Table 6. Band-gap energy of some solids
Material	E_g (eV)
BaGa₂GeSe₆	2.22
Ba₄In₈Sb₁₆	0.1